Laboratory data

In the laboratory, Si3N4 (whiskers) shows a Young's modulus of 379 GPa.

According to lab measurements, WC (WC type) has a Young's modulus of 686 GPa.

In the laboratory, Cu (approximate value) shows a Young's modulus of 130 GPa.

In the laboratory, PbTe shows a Young's modulus of 56.9 GPa.